compound & method & activation energy of ionic conduction [eV] \\
\hline
NaCl (intrinsic, 833 to 1073 K) & experiment & 1.8 \\
Na3PS4 (polycrystal, solution-synthesised in DEE, 94% dense, for Na) & experiment & 0.36 \\
AgCl (interstitial contribution, from sigma times T, for Ag, 323 to 523 K) & experiment & 0.78 \\
H2O (ice, for H) & experiment & 0.6 \\
Ba(N3)2 (perpendicular to (100) plane, 353 to 403 K) & experiment & 0.56 \\
YF3 (polycrystal, orthorhombic, nanocrystalline, ball-milled; DC conductivity times T, for F) & experiment & 0.84 \\
LiH (carriers believed to be both Li and H ions, elevated temperature) & experiment & 1.7 \\
Na3Zr1.5Sc0.5Si1.5P1.5O12 (C2/c, NASICON, monoclinic, for Na, 295 K) & experiment & 0.23 \\
Na2GeS3 (amorphous, glass, for Na) & experiment & 0.56 \\
Cu2HgI4 (α, from log(σT) vs 1/T, superionic phase, for Cu, 345 to 410 K) & experiment & 0.11 \\
Li2SO4 (polycrystal, α, for Li, 848 to 1133 K) & experiment & 0.36 \\